Reported measurements

In the laboratory, CdTe (film, p-type, co-sputtered, Hall) shows a hole mobility of 50.1 cm²/(V s). According to lab measurements, GaSb (purest material available, drift, 300 K) has a hole mobility of 850 cm²/(V s). According to lab measurements, C (Fd-3m, film, diamond, homoepitaxial, B-doped, [B] = 4.5e16 cm-3, 298 K) has a hole mobility of 1590 cm²/(V s). According to lab measurements, GaAs (low field) has a hole mobility of 400 cm²/(V s). According to lab measurements, C (7e+18 carriers per cm³, graphite, majority carriers, natural single crystal, in the basal plane, 300 K) has a hole mobility of 10100 cm²/(V s). In the laboratory, ZnO (film, 2.5e+18 carriers per cm³, p-type, Li-doped, on glass) shows a hole mobility of 0.22 cm²/(V s). According to lab measurements, ZnO (298 K) has a hole mobility of 8 cm²/(V s). According to lab measurements, CdTe (highest observed, 298 K) has a hole mobility of 80 cm²/(V s). According to lab measurements, SnSe (polycrystal, 4.1e+17 carriers per cm³, undoped, ball-milled 50 h, sintered 1 h, Hall) has a hole mobility of 1.16 cm²/(V s). In the laboratory, GaP (F-43m, zincblende, lattice mobility, 300 K) shows a hole mobility of 100 cm²/(V s). In the laboratory, Sb2Te3 (film, 7.7e+19 carriers per cm³, p-type, stoichiometric polycrystalline thin film, Hall, 298 K) shows a hole mobility of 11.7 cm²/(V s). According to lab measurements, Cu2GeS3 (3e+17 carriers per cm³, p-type, Hall, 300 K) has a hole mobility of 360 cm²/(V s). In the laboratory, GaSb (approximate value, 298 K) shows a hole mobility of 650 cm²/(V s). According to lab measurements, ZnSiAs2 (I-42d, 2.6e+16 carriers per cm³, p-type, excess As, Hall, 298 K) has a hole mobility of 73 cm²/(V s). According to lab measurements, (ZrO2)0.9(Y2O3)0.1 (Fm-3m, fluorite, 1073 K) has a hole mobility of 4.9e-05 cm²/(V s). In the laboratory, Si (relatively pure material, 300 K) shows a hole mobility of 450 cm²/(V s).